compound	thermal conductivity (experimental) [W/(m K)]
Cu0.787Ni0.213 (composition read as wt%, 293 K)	35
Na (273 K)	136